Reported measurements

composition, source, Young's modulus [GPa]
"SrY2O4 (Pnma, ceramic, CaFe2O4 type, orthorhombic, about 99% dense, 298 K)", lab-measured, 162
"SiO2 (amorphous, film, approximate value)", lab-measured, 75
"Mo (annealed wire, 0.1 cm diameter)", lab-measured, 317
"Cu0.71Zn0.29 (polycrystal, 70/30 brass, annealed)", lab-measured, 103
"Ag (polycrystal, tape annealed at 700 C, {100}<001> texture, 77 K)", lab-measured, 91
Bi (293 K), lab-measured, 35
"Y2O3 (ceramic, cubic)", lab-measured, 174
Re (296 K), lab-measured, 454
"Mg (hexagonal, 298 K)", lab-measured, 45
"Nb (Im-3m, polycrystal, bcc, 298 K)", lab-measured, 105
Ti50Cu25Ni25 (amorphous), lab-measured, 93
TiC (1503 K), lab-measured, 400
"WS2 (monolayer, CVD-grown, from 2D modulus 177 N/m, in the basal plane)", lab-measured, 272
"Ta (polycrystal, technically pure, vacuum-arc melted, 1470 K)", lab-measured, 156
"ZnS (polycrystal, Irtran 2, hot-pressed, 523 K)", lab-measured, 73
"BN (ceramic, hexagonal, textured ceramic, perpendicular to platelets, along c)", lab-measured, 20
Fe (chemically pure), lab-measured, 210
Si3N4 (whisker), lab-measured, 379
Si (along [111]), lab-measured, 188
"V (Im-3m, bcc)", lab-measured, 130
"BeO (ceramic, 99% BeO ceramic)", lab-measured, 320
"Re (P63/mmc, hcp)", lab-measured, 472
"Fe0.51Ni0.49 (polycrystal, annealed, 50% Ni by weight)", lab-measured, 170
"Zn (commercially pure, 298 K)", lab-measured, 104